composition	extinction coefficient (experimental)
MoS2 (monolayer, at 630 nm)	0.66617
Ag (at 2000 nm, 298 K)	12.2